Experimental results

## NaBr (Fm-3m, rock salt, 300 K)
Lab-measured results
Grüneisen parameter: 1.672

## Pd (close-packed)
Lab-measured results
Grüneisen parameter: 2.2

## NaCl (300 K)
Lab-measured results
Grüneisen parameter: 1.614

## S
Lab-measured results
Grüneisen parameter: 1.12

## K (high-temperature limit)
Lab-measured results
Grüneisen parameter: 1.15

## N2 (Pa-3, α, 10 K)
Lab-measured results
Grüneisen parameter: 2.5

## Al2O3 (α, rhombohedral, high-temperature value)
Lab-measured results
Grüneisen parameter: 1.32

## Sb (rhombohedral, 293 K)
Lab-measured results
Grüneisen parameter: 0.95